Experimental results

[experimental] YCuGe (AlB2 type): unit cell = a = 4.217 Å, c = 3.696 Å
[experimental] MoC (fcc): unit cell = a = 4.28 Å
[experimental] InOBr (FeOCl type): unit cell = a = 4.049 Å, b = 3.611 Å, c = 8.649 Å
[experimental] Cs2LiNdCl6 (Fm-3m, elpasolite (cubic K2NaAlF6 type)): unit cell = a = 10.619 Å